Reported measurements

Experiments find that SiO2 (amorphous, fused quartz, 293 K) has a longitudinal speed of sound of 5.9 km/s.
Experiment gives SiO2 (quartz, x-cut, along a) a longitudinal speed of sound of 5.8 km/s.